Laboratory data

Experiment gives InN (ZnS type, to NaCl or NiAs type, coordination 4 to 6) a transition pressure of 12 GPa.
Experiments find that O2 (R-3m, β, to orthorhombic Fmmm, 298 K) has a transition pressure of 9.6 GPa.
Experiment gives AlN (P63mc, wurtzite, to NaCl structure (tentative)) a transition pressure of 21 GPa.
Experiments find that PuO2 (Fm-3m, fluorite, to PbCl2 structure) has a transition pressure of 39 GPa.
Experiment gives Ge (simple hexagonal, to double hexagonal close-packed) a transition pressure of 102 GPa.
Experiment gives Ge (I41/amd, β (β-Sn type), to γ, hP1 BiIn type) a transition pressure of 75 GPa.
Experiment gives TmSb (Fm-3m, NaCl type, to CsCl type, 298 K) a transition pressure of 22 GPa.
Experiment gives KCl (polymorphic transition, 298 K) a transition pressure of 2.02 GPa.